Values from experiment

According to lab measurements, LuFe0.85Co0.15O3 (powder, orthorhombic perovskite, UV-visible absorbance) has an optical gap of 1.8 eV.

In the laboratory, SnO2 (tetragonal, in the basal plane, 298 K) shows an optical gap of 3.6 eV.

According to lab measurements, C (amorphous, film, a-C, dc magnetron sputtered at 50 W) has an optical gap of 0.5 eV.

In the laboratory, CdEr2S4 (Fd-3m, spinel, approximate, optical absorption) shows an optical gap of 1.8 eV.

According to lab measurements, Y3Fe5O12 has an optical gap of 3.0 eV.

In the laboratory, Sb2Se3 (film, indirect, polycrystalline film, optical absorption) shows an optical gap of 1.1 eV.

In the laboratory, CdS (film, cubic (zincblende), chemical bath deposited on ITO, annealed in H2+N2 at 250 C, optical transmission and reflection, 298 K) shows an optical gap of 2.4 eV.

According to lab measurements, YH3 (film, absorption edge, hydrogen-deficient trihydride (H slightly below 3)) has an optical gap of 2.6 eV.

According to lab measurements, ZnO (P63mc, powder, wurtzite, direct-gap extrapolation, calcined at 1100 C, UV absorption) has an optical gap of 3.2 eV.

According to lab measurements, CF0.5 (fluorinated graphene, exfoliated few-layer sheets, diffuse reflectance spectroscopy) has an optical gap of 2.2 eV.

In the laboratory, SnS (Pnma, film, orthorhombic) shows an optical gap of 1.4 eV.

According to lab measurements, ZnO (film, Al-doped, RF sputtered from ceramic target, highest substrate temperature (250 C), Tauc plot) has an optical gap of 3.3 eV.